The band gap in nickel(II) chromite amounts to 1.8 eV. BaNi2As2 has no band gap: it is a metal.